Experimental results

When Zn (P63/mmc, hcp, for Zn) is measured, the activation energy of diffusion is 0.94534 eV.
Researchers measured Tl (anisotropic, for Tl) and found that its activation energy of diffusion is 0.98 eV.
Researchers measured Fe (α (bcc), self-diffusion, for Fe) and found that its activation energy of diffusion is 2.95 eV.
When ZnO (for Zn, 1213 to 1298 K) is measured, the activation energy of diffusion is 3.25 eV.
When Cu (for Ni) is measured, the activation energy of diffusion is 2.5108 eV.
Researchers measured NaCl (pure crystal, mean slope of slightly curved Arrhenius plot, for Sr, 793 to 1073 K) and found that its activation energy of diffusion is 1.31 eV.
Researchers measured Ta (for C, 463 to 623 K) and found that its activation energy of diffusion is 1.67 eV.
Researchers measured Si (neutral-vacancy component of diffusivity, for Tl) and found that its activation energy of diffusion is 3.7 eV.
Researchers measured Si (mean of several measurements, above about 800 C, for Tl) and found that its activation energy of diffusion is 3.8 eV.
When Pd (fcc, for Pd) is measured, the activation energy of diffusion is 2.76 eV.
When HfO2 (ceramic, monoclinic, tracer diffusion in bulk, approximate value, for O) is measured, the activation energy of diffusion is 0.5 eV.
Researchers measured Si (intrinsic, for Si, 1373 to 1573 K) and found that its activation energy of diffusion is 5.13 eV.
Researchers measured GaAs (F-43m, zincblende, for Cu) and found that its activation energy of diffusion is 0.53 eV.
When YIn3 (Pm-3m, Cu3Au type, jump-frequency activation enthalpy, Cd tracer on In sublattice, for Cd) is measured, the activation energy of diffusion is 1.43 eV.
Researchers measured Fe (γ, for C, 1073 to 1273 K) and found that its activation energy of diffusion is 1.4282 eV.
When SiC (for Be) is measured, the activation energy of diffusion is 3.1 eV.
Researchers measured InP (from low-concentration part of profile, for Au) and found that its activation energy of diffusion is 0.48 eV.
Researchers measured W (Im-3m, bcc, self-diffusion, for W) and found that its activation energy of diffusion is 5.6 eV.
When Pu (for Al, 623 to 790 K) is measured, the activation energy of diffusion is 1.1058 eV.
Researchers measured InSb (for Cd, 523 to 773 K) and found that its activation energy of diffusion is 1.1 eV.
When Zr (dilute, for U, 1188 to 1473 K) is measured, the activation energy of diffusion is 1.12 eV.
Researchers measured GaAs (bulk (interior) branch of profile, for Au, 1013 to 1298 K) and found that its activation energy of diffusion is 1 eV.
When SiO2 (amorphous, for B) is measured, the activation energy of diffusion is 3.37 eV.
Researchers measured GaAs (for S, 700 to 1250 K) and found that its activation energy of diffusion is 2.6 eV.
When Ti (dilute, for Cr, 1173 to 1523 K) is measured, the activation energy of diffusion is 1.53 eV.
Researchers measured Si (for In, 1453 to 1662 K) and found that its activation energy of diffusion is 3.63 eV.
Researchers measured NiO (bulk (lattice) diffusion, doped with 1000 ppm Y, for Ni) and found that its activation energy of diffusion is 2.22 eV.
Researchers measured ZnSb (polycrystal, lattice term, above 400 C, for Sb, 673 to 773 K) and found that its activation energy of diffusion is 1.8 eV.
Researchers measured TiO2 (P42/mnm, rutile, for O, 980 to 1570 K) and found that its activation energy of diffusion is 2.65 eV.
When Zr (β, for H, 1143 to 1373 K) is measured, the activation energy of diffusion is 0.37 eV.
Researchers measured KI (for Xe, 293 to 573 K) and found that its activation energy of diffusion is 1.4 eV.
When CaF2 (Fm-3m, fluorite type, for F) is measured, the activation energy of diffusion is 2.13 eV.